Reported measurements

Measurements on SiC (R3m, 15R, in the basal plane, 298 K) yield an electron mass of 0.25 m_e.